Laboratory data

compound, source, diffusion prefactor D0 [cm²/s]
"Sn (for Hg, in the basal plane, 447 to 499 K)", experimental, 30
"Al2O3 (oxygen partial pressure about 0.21, for Fe)", experimental, 0.014
"Si (intrinsic, for Al)", experimental, 0.5
"Zr (β, for Zr, 1373 to 1773 K)", experimental, 0.00024
"KCl (saturation diffusion coefficient, for Cd, 623 to 773 K)", experimental, 4.68e-05
"Fe2O3 (for O, 1173 to 1523 K)", experimental, 2
"Fe (Fm-3m, γ, solid solution, for N)", experimental, 0.11
Fe0.9814V0.0186 (for Cr), experimental, 2
"Al (chemical diffusion, 0-0.5 at.% Si, for Si, 753 to 893 K)", experimental, 2
"Ta (Im-3m, bcc, for N)", experimental, 0.0052
"Zr (polycrystal, β, for Mo, 1628 to 1833 K)", experimental, 1.3
"NaAl11O17 (β-alumina, for O, in the basal plane, 623 to 771 K)", experimental, 1.2e-05
Si (for B), experimental, 0.15
"Pr (β, for La, 1073 to 1173 K)", experimental, 0.018
"Au (dilute, for Ni)", experimental, 0.25
"Fe (Fm-3m, austenite (fcc), Mn in austenite, for Mn)", experimental, 0.65
Mo (for Mo), experimental, 0.1
"Co56Cr18Ni26 (polycrystal, for Co, 1373 to 1623 K)", experimental, 0.4
"Fe0.83Cr0.17 (for Cr, 1073 to 1673 K)", experimental, 0.19
"Fe0.99999Bi0.00001 (for Fe, 1023 to 1163 K)", experimental, 14
"Nb (for C, 423 K)", experimental, 0.015
"Gd (Im-3m, β, for Gd, 1549 to 1581 K)", experimental, 0.01
"LiNbO3 (y-cut, x-propagating waveguide, perpendicular to surface, for Ti, in the basal plane)", experimental, 0.0021
"Sn (volume diffusion, 113Sn/123Sn tracer, for Sn, 423 to 498 K)", experimental, 0.78
"Fe (α, for S, 973 to 1173 K)", experimental, 35
"Mo (chemical diffusion, solid solution range, for N, 1573 to 2273 K)", experimental, 0.0043
"Cu (for V, 955 to 1342 K)", experimental, 2.5
Mo (for Mo), experimental, 0.5
"Fe0.912Ni0.088 (polycrystal, γ, for Ni)", experimental, 0.5
"Ag2S (polycrystal, β, for Ag, 368 to 448 K)", experimental, 0.006
"U0.94Mo0.06 (γ, chemical interdiffusion, for Mo, 1123 to 1323 K)", experimental, 20
"Fe (Fm-3m, γ (fcc), 6.8 at% C, for C)", experimental, 0.05